Values from experiment

| composition | heat of adsorption [kJ/mol], lab-measured |
|---|---|
| W ((321) face, single W adatom binding energy, derived from desorption field, for W) | 640 |
| Pd ((111) face, low coverage, for CO, 300 K) | 149 |
| Pt ((100) face, unreconstructed (1x1) surface, initial differential heat, for CO) | 220 |
| Pt ((110) face, initial heat, (1x2) reconstructed surface, for NO) | 164 |